- Al2O3 (sapphire, at 6-20 GHz, along c, 297 K): static permittivity (measured) 11.59
- Mg3Tb4Al44O75 (ceramic, microwave frequency (GHz)): static permittivity (measured) 18.3